| compound | band gap [eV], measured |
|---|---|
| TiS2 (P-3m1, CdI2 type) | 0.3 |
| Si (Fd-3m, diamond, indirect, cryogenic temperature) | 1.2 |